{"formula": "OsS2 (Pa-3, pyrite type (C2))", "source": "measured", "unit cell": "a = 5.65 Å"}
{"formula": "CaCO3 (vaterite, proposed orthorhombic cell, Ama2)", "source": "measured", "unit cell": "b = 7.158 Å, c = 4.127 Å"}
{"formula": "EuO", "source": "measured", "unit cell": "a = 5.141 Å"}
{"formula": "Hf3Rh5 (Ge3Rh5 type, orthorhombic)", "source": "measured", "unit cell": "a = 5.58 Å, b = 10.73 Å, c = 4.25 Å"}
{"formula": "MgNa3P3O10(H2O)12", "source": "measured", "unit cell": "a = 15.05 Å, b = 9.245 Å, c = 14.72 Å"}
{"formula": "NaF", "source": "measured", "unit cell": "a = 4.619 Å"}
{"formula": "Fe65Si35 (powder, bcc, mechanically alloyed 100 h, nanocrystalline, 298 K)", "source": "measured", "unit cell": "a = 2.826 Å"}
{"formula": "ZnIn2S4 (polytype IIIb)", "source": "measured", "unit cell": "a = 3.85 Å, c = 37.02 Å"}
{"formula": "Mn2Fe(PO4)2(OH)(H2O)4 (manganosegelerite)", "source": "measured", "unit cell": "a = 14.89 Å, b = 18.79 Å, c = 7.408 Å"}
{"formula": "Ni0.988Ge0.012 (fcc solid solution)", "source": "measured", "unit cell": "a = 3.526 Å"}
{"formula": "MgZn2 (P63/mmc, β'2, hexagonal, precipitate in Mg alloy)", "source": "measured", "unit cell": "a = 5.2 Å, c = 8.6 Å"}
{"formula": "Mg3B2(OH)6(PO4)2(H2O)6 (lüneburgite)", "source": "measured", "unit cell": "a = 6.347 Å, b = 9.803 Å, c = 6.298 Å"}
{"formula": "RhSi (B31)", "source": "measured", "unit cell": "a = 5.53 Å"}
{"formula": "ZnTm2S4 (olivine type)", "source": "measured", "unit cell": "c = 6.281 Å"}
{"formula": "Pb4Na4Bi2(PO4)6 (P63/m, apatite)", "source": "measured", "unit cell": "a = 9.657 Å, c = 7.079 Å"}
{"formula": "Fe4N (fcc Fe lattice with N at body centre)", "source": "measured", "unit cell": "a = 3.8 Å"}
{"formula": "NH4Br (γ (B25), 173 K)", "source": "measured", "unit cell": "a = 5.71 Å, c = 4.05 Å"}
{"formula": "GeLi5N3 (E9_d)", "source": "measured", "unit cell": "a = 9.614 Å"}
{"formula": "LiCaAlF6 (P-31c, LiCaAlF6 type)", "source": "measured", "unit cell": "a = 4.996 Å, c = 9.636 Å"}
{"formula": "USb (face-centred cubic)", "source": "measured", "unit cell": "a = 6.203 Å"}
{"formula": "ZnIn2S4 (polytype V)", "source": "measured", "unit cell": "c = 61.7 Å"}
{"formula": "SrFe12O19 (P63/mmc, magnetoplumbite, along c)", "source": "measured", "unit cell": "c = 23.08 Å"}
{"formula": "Ca2SnO4 (orthorhombic)", "source": "measured", "unit cell": "a = 5.753 Å, b = 9.701 Å, c = 3.266 Å"}
{"formula": "BaTiO3 (Pm-3m, perovskite)", "source": "measured", "unit cell": "a = 4.012 Å"}